Reported measurements

Researchers measured Ba8Ga16Sn30 (I-43m, clathrate-VIII, n-type, 298 K) and found that its thermal conductivity is 0.7 W/(m K). Researchers measured Al2O3 (α, dense, 2173 K) and found that its thermal conductivity is 6.28 W/(m K). Researchers measured MgO (600 K) and found that its thermal conductivity is 21 W/(m K). When ThO2 (1373 K) is measured, the thermal conductivity is 4 W/(m K). Researchers measured Ti2AlC (211 MAX phase, lattice part, 298 K) and found that its thermal conductivity is 26 W/(m K). Researchers measured BN (ceramic, hexagonal, hot-pressed, perpendicular to pressing direction, 811 K) and found that its thermal conductivity is 32.2 W/(m K). When MgO (473 K) is measured, the thermal conductivity is 29 W/(m K). When Al0.9556Mg0.0444 (at solidus, along solidification direction, 866 K) is measured, the thermal conductivity is 169 W/(m K). Researchers measured Pt (291 K) and found that its thermal conductivity is 69.6 W/(m K). When TiC (face-centred cubic) is measured, the thermal conductivity is 21 W/(m K). Researchers measured ZnS (P63mc, wurtzite, in the basal plane) and found that its thermal conductivity is 27 W/(m K). When Hf is measured, the thermal conductivity is 22.9 W/(m K). When SiO2 (amorphous, fused quartz, 873.2 K) is measured, the thermal conductivity is 2.4 W/(m K). When UO2 (fcc, 293 K) is measured, the thermal conductivity is 8.4 W/(m K). When Cu (residual resistivity ratio 50, 240 K) is measured, the thermal conductivity is 396.5 W/(m K). When Cr2N (approximate value, 294 K) is measured, the thermal conductivity is 22 W/(m K). Researchers measured Sb2Te3 (lattice part, along a, 300 K) and found that its thermal conductivity is 1 W/(m K). When RbCl (polycrystal, pressed at 8,000 atm, 273 K) is measured, the thermal conductivity is 2.1 W/(m K). Researchers measured TaC (1000 K) and found that its thermal conductivity is 40 W/(m K). When AlP (cubic) is measured, the thermal conductivity is 92 W/(m K). When BeB2 (ceramic, pressed and sintered, 298 K) is measured, the thermal conductivity is 36 W/(m K). Researchers measured Cu (technical-grade copper, 473 K) and found that its thermal conductivity is 355 W/(m K). When Cd (400 K) is measured, the thermal conductivity is 94.7 W/(m K). When Bi1.5Pb0.5Sr2.5Y0.5Co2O9 (ceramic, oxygen-deficient, O9-delta, 400 K) is measured, the thermal conductivity is 0.9 W/(m K).